Laboratory data

Measurements on Mn2GeO4 (olivine, to β phase, approximate, 1073 K) yield a transition pressure of 40 kbar.
Measurements on Cs (bcc, to fcc, 298 K) yield a transition pressure of 23.7 kbar.
By experiment, one obtains for Fe (Im-3m, bcc, to hcp (epsilon), approximate, 298 K) a transition pressure of 130 kbar.
Measurements on MgGeO3 (pyroxene, to ilmenite, 973 K) yield a transition pressure of 28 kbar.
Measurements on SiO2 (quartz, to coesite, 1273 K) yield a transition pressure of 28 kbar.
By experiment, one obtains for Te (semiconductor to metallic form, approximate) a transition pressure of 40 kbar.
Measurements on Si (shock stress, listed as second transition, no first transition observed, along [100]) yield a transition pressure of 140 kbar.
Measurements on Bi (density change) yield a transition pressure of 25 kbar.
By experiment, one obtains for Bi (IV, to Bi VI, on up-stroke) a transition pressure of 74 kbar.
Measurements on Fe (α, to epsilon phase) yield a transition pressure of 130 kbar.
Measurements on Fe3O4 (onset under shock compression) yield a transition pressure of 202 kbar.
Measurements on NiF2 (ferroelastic or co-elastic transition) yield a transition pressure of 18.3 kbar.